Measured properties

Researchers measured C24K (stage 2, along c) and found that its resistivity is 7500 μΩ cm.

Researchers measured Zn (273 K) and found that its resistivity is 5.5 μΩ cm.